composition, source, unit cell
"(NH4)2PdCl6 (Fm-3m, I1_1 cubic)", lab-measured, a = 9.9 Å
Na3AlF6 (cryolite), lab-measured, "b = 5.6 Å, c = 7.8 Å"
Ca2Mg5Si8O22(OH)2 (tremolite), lab-measured, "a = 9.83 Å, b = 18.05 Å, c = 5.27 Å"
"N (Pa-3, α, phase stable below -237.6 C)", lab-measured, a = 5.661 Å
Pb4Fe2O11 (tetragonal), lab-measured, "a = 10.83 Å, c = 15.86 Å"
KCa2Sr0.5Nb3Ti0.5O11.5, lab-measured, "a = 3.863 Å, b = 3.878 Å, c = 37.39 Å"
C (graphite), lab-measured, a = 2.459 Å
"YBa2Cu3O7 (ortho-I, 5 K)", lab-measured, "a = 3.81 Å, b = 3.88 Å, c = 11.66 Å"
"Nd0.5Gd1.5Fe16CoN2.9 (R-3m, powder, Th2Zn17 type, 298 K)", lab-measured, "a = 8.795 Å, c = 12.56 Å"
"PrGa (TlI type, Amma setting)", lab-measured, "a = 4.19 Å, b = 4.45 Å, c = 11.33 Å"
PuF3 (LaF3 type), lab-measured, c = 7.255 Å
MgAl7O11.5 (spinel), lab-measured, a = 7.979 Å
Ca8Al4(Al4Si5)O12(OH)36(H2O)10 (vertumnite), lab-measured, "a = 5.744 Å, b = 5.766 Å, c = 25.12 Å"
"Cr3Si (Pm-3n, A15)", lab-measured, a = 4.56 Å
Ba2SnS4(H2O)11 (triclinic), lab-measured, "a = 7.631 Å, b = 7.919 Å, c = 15.583 Å"
BaSnF4 (powder), lab-measured, c = 11.289 Å
CaNa(PO3)3 (PbLi(PO3)3 type), lab-measured, "a = 6.94 Å, b = 7.62 Å, c = 6.725 Å"
Er6FeGe2S14 (hexagonal), lab-measured, "a = 9.643 Å, c = 5.839 Å"
"Ca9.42Sr0.18H0.8(PO4)6(OH)2 (P63/m, apatite)", lab-measured, "a = 9.392 Å, c = 6.89 Å"
TiRh (tetragonally distorted CsCl type), lab-measured, "a = 2.95 Å, c = 3.36 Å"
"CoSc (Pm-3m, CsCl type)", lab-measured, a = 3.143 Å
Mg2Ca0.2Fe0.5Al5.3Si4O17.6(OH)2.4 (yoderite), lab-measured, "a = 8.1 Å, b = 5.78 Å, c = 7.28 Å"
LaF3 (hexagonal), lab-measured, a = 7.134 Å
"YBa2Cu4O8 (oxygen-deficient, YBa2Cu4O8-y with y 0.07-0.2)", lab-measured, "a = 3.83 Å, b = 3.87 Å, c = 27.25 Å"
"PbTiO3 (tetragonal perovskite, 298 K)", lab-measured, "a = 3.904 Å, c = 4.15 Å"
"MgAl2O4 (Fd-3m, powder, spinel, in two-phase Mg/Al oxide calcined at 1173 K)", lab-measured, a = 8.086 Å
"TiTe2 (film, TiTe2 layers within intergrowth with (Bi,Sb)2Te3)", lab-measured, a = 3.77 Å
"KO2 (C11a type, tetragonal)", lab-measured, c = 6.72 Å
"KH2PO4 (I-42d, tetragonal, 298 K)", lab-measured, "a = 7.448 Å, c = 6.977 Å"
"K4Nd(NCS)7(H2O)4 (B2/b setting, unique axis c)", lab-measured, "a = 25.25 Å, b = 20.62 Å, c = 6.86 Å"
Fe3Th (PuNi3 type), lab-measured, a = 5.18 Å
NbBr5 (orthorhombic), lab-measured, b = 12.92 Å